Laboratory data

## ZrO2 (film, metastable cubic, deposited at 300 C substrate temperature)
Lab-measured results
refractive index: 1.94

## BaTiO3 (visible and infrared)
Lab-measured results
refractive index: 2.4

## CsCl (Fm-3m, at 589 nm, rock-salt, high-temperature phase)
Lab-measured results
refractive index: 1.534

## Al2Si2O5(OH)4 (powder, at 589 nm, kaolinite, average over orientations, natural kaolin)
Lab-measured results
refractive index: 1.56

## BeO (at 129-540 GHz)
Lab-measured results
refractive index: 2.6085

## NaCl (approximate)
Lab-measured results
refractive index: 1.54

## SiC (at 656.3 nm, uniaxial polytype, not named, in the basal plane)
Lab-measured results
refractive index: 2.6296

## Ca3Si2O7(H2O)3 (at 589 nm, afwillite, least principal value)
Lab-measured results
refractive index: 1.614

## SiO2 (amorphous, at 587.6 nm, fused silica)
Lab-measured results
refractive index: 1.456

## Cr (at 579 nm)
Lab-measured results
refractive index: 2.97

## CaCO3 (calcite, visible light, along c)
Lab-measured results
refractive index: 1.49

## Ca5(PO4)3(OH) (P63/m, at 589 nm, hydroxylapatite, along c)
Lab-measured results
refractive index: 1.644

## Li (at 1181 nm)
Lab-measured results
refractive index: 0.448

## ZrTiO4 (film, at 500 nm)
Lab-measured results
refractive index: 2.2

## GaSe (at 514 nm)
Lab-measured results
refractive index: 3

## CaMnSi2O6 (at 589 nm, bustamite, least principal value)
Lab-measured results
refractive index: 1.662